Values from experiment

Researchers measured KBr (Fm-3m, NaCl type, for K-Br) and found that its bond length is 3.29 Å.
Researchers measured Xe2F3AsF6 (terminal bond in Xe2F3+, for Xe-F) and found that its bond length is 1.9 Å.
When Ho7PtI12 (R-3, for Ho-Pt, 293 K) is measured, the bond length is 2.7102 Å.
When Cr (bcc, for Cr-Cr, 293 K) is measured, the bond length is 2.498 Å.
When KZr2(PO4)3 (R-3c, for K-O) is measured, the bond length is 2.81 Å.
Researchers measured Pb2F2O (P42/nmc, shortest Pb-O, for Pb-O) and found that its bond length is 2.21 Å.
When LiNi0.85Co0.15O2 (R-3m, 3a site, average over mixed cations, for Co-O) is measured, the bond length is 1.9743 Å.
Researchers measured Ac2O3 (La2O3 type, mean M-O distance, seven-coordinate metal, for Ac-O) and found that its bond length is 2.61 Å.